Reported measurements

[experimental] Si (maximum, for Cu, 1523 K): solid solubility = 1e+18 per cm³